Experimental results

Q: What unit cell has been measured for Na0.56WO3 (cubic, 298 K)?
A: a = 3.83 Å.

Q: What unit cell has been measured for NbS (P-6m2, powder, WC type, S-poor, in equilibrium with Nb)?
A: a = 3.32 Å, c = 3.23 Å.

Q: What unit cell has been measured for CaSnOSiO4 (malayaite)?
A: a = 7.149 Å, b = 8.906 Å, c = 6.667 Å.

Q: What unit cell has been measured for CuAg7HgPb7Sb24S48 (andreadiniite)?
A: a = 19.098 Å.

Task: give the experimental result for Ca3GaAs3 (orthorhombic).
Answer: unit cell a = 12.171 Å, b = 4.197 Å, c = 13.414 Å

Q: What unit cell has been measured for LaMnO3 (orthorhombic)?
A: b = 7.668 Å.

Q: What unit cell has been measured for Tl2Cu5.7Fe0.7SbS4 (I4/mmm, chalcothallite)?
A: a = 3.827 Å, c = 34.28 Å.

Q: What unit cell has been measured for SnS2 (hexagonal, grown by chlorine vapor transport, 730-680 C)?
A: a = 3.649 Å, c = 5.902 Å.

Q: What unit cell has been measured for Hg4GeS6 (low-temperature, monoclinic)?
A: b = 7.171 Å.

Q: What unit cell has been measured for Ag2(VO2)(PO4)?
A: a = 12.431 Å, b = 6.298 Å, c = 6.3 Å.

Q: What unit cell has been measured for Bi4Ge3O12 (I-43d)?
A: a = 10.513 Å.

Task: give the experimental result for Na2.4CeSi6O15(H2O)2 (nonstandard Pman axis setting).
Answer: unit cell a = 7.309 Å, b = 14.971 Å, c = 7.135 Å

Task: give the experimental result for BaSi2O5 (sanbornite).
Answer: unit cell a = 4.63 Å, b = 7.69 Å, c = 13.53 Å

Q: What unit cell has been measured for Ca5(PO4)3Cl (P63/m, powder, apatite)?
A: a = 9.62 Å, c = 6.76 Å.

Q: What unit cell has been measured for LaS2 (monoclinic)?
A: a = 8.18 Å, b = 8.13 Å, c = 4.03 Å.

Q: What unit cell has been measured for Se (monoclinic)?
A: c = 11.54 Å.

Task: give the experimental result for YPO4 (xenotime, natural mineral).
Answer: unit cell a = 6.89 Å, c = 6.04 Å

Q: What unit cell has been measured for EuF3 (hexagonal LaF3 type)?
A: a = 6.916 Å, c = 7.091 Å.

Q: What unit cell has been measured for Al4Ba (tetragonal)?
A: a = 4.539 Å, c = 11.17 Å.

Q: What unit cell has been measured for EuSe (Fm-3m, film, rock salt)?
A: a = 6.2 Å.

Q: What unit cell has been measured for Mo2As3 (Mo2As3 type, monoclinic)?
A: a = 13.331 Å, b = 3.235 Å, c = 9.643 Å.

Task: give the experimental result for Nd2Ru3Ge5 (U2Co3Si5 type).
Answer: unit cell a = 9.897 Å, b = 12.43 Å, c = 5.818 Å

Q: What unit cell has been measured for K4SnO4?
A: a = 6.48 Å, b = 6.51 Å, c = 9.7 Å.

Q: What unit cell has been measured for CeTiO3 (orthorhombic perovskite)?
A: a = 5.57 Å, b = 5.584 Å, c = 7.865 Å.